SrSe (Fm-3m, NaCl type) | experimental | unit cell a = 6.24 Å
LaNi4.5Fe0.5 (before hydrogenation) | experimental | unit cell a = 5.037 Å, c = 4.001 Å